Values from experiment

PbNi3(P2O7)2 by measurement -> monoclinic angle β 112 °
Y2FeBe2Si2O10 (gadolinite) by measurement -> monoclinic angle β 90 °
LaOOH (monoclinic) by measurement -> monoclinic angle β 112 °
Mn50Ni41Sn9 (powder, 7M martensite superstructure, post-annealed, 298 K) by measurement -> monoclinic angle β 94 °
Tl2Ge2Se5 (monoclinic) by measurement -> monoclinic angle β 107 °
Nd2(SO4)3 by measurement -> monoclinic angle β 110 °
Sm2O3 (monoclinic B-type) by measurement -> monoclinic angle β 100 °
LiAlP2S6 (monoclinic) by measurement -> monoclinic angle β 94 °
KNa2CeSi8O19(H2O)5 (AV-5) by measurement -> monoclinic angle β 94 °
V3O5 (low-temperature phase, just below the structural transition, 428 K) by measurement -> monoclinic angle β 109 °
Mn0.47Mo1.06V0.94O6 (brannerite type) by measurement -> monoclinic angle β 112 °
Mg3Si2O5(OH)4 (orthochrysotile) by measurement -> monoclinic angle β 90 °
Bi38O42(SO4)15 (leguernite) by measurement -> monoclinic angle β 99 °
TbCl3(H2O)6 (monoclinic) by measurement -> monoclinic angle β 94 °
Na2Ca(SO4)2 (glauberite) by measurement -> monoclinic angle β 112 °
K2Mo3O10 by measurement -> monoclinic angle β 99 °
Na2Mg3Fe2Si8O22(OH)2 (magnesioriebeckite, 298 K) by measurement -> monoclinic angle β 103 °
Co2P2O7 by measurement -> monoclinic angle β 105 °
RbAlP2O7 (NaFeP2O7 (I) type) by measurement -> monoclinic angle β 106 °
As2Te3 (monoclinic) by measurement -> monoclinic angle β 95 °
V0.96Ti0.04O2 (M1, 298 K) by measurement -> monoclinic angle β 123 °
K2GeSe4 (monoclinic) by measurement -> monoclinic angle β 106 °
CaS5(CaS2O3)(Ca(OH)2)6(H2O)20 (bazhenovite) by measurement -> monoclinic angle β 120 °
Hg1.25TiS2 (monoclinic) by measurement -> monoclinic angle β 102 °